Experiment gives Na2SiO3 (Cmc21, orthorhombic, 298 K) a formation enthalpy of -1518 kJ/mol. Experiment gives K3FeCO(CN)5 a formation enthalpy of -574.9 kJ/mol. Experiments find that HgSe (α, second-law value, 298.15 K) has a formation enthalpy of -51.2 kJ/mol. Experiment gives KNO3 (Pnma, α, orthorhombic, G0_2, 298 K) a formation enthalpy of -494.63 kJ/mol.